| composition | linear thermal expansion coefficient [10⁻⁶/K], experimental |
|---|---|
| Hf2O(PO4)2 (α-Zr2O(PO4)2 type, mean linear coefficient, averaged over axes) | 2.4 |
| Be (polycrystal, c.p.h., 600 K) | 16.6 |
| La0.8Sr0.2Co0.8Fe0.2O3 (perovskite, temperature range not clearly stated) | 20.1 |
| MoSi2 (1273 K) | 8.5 |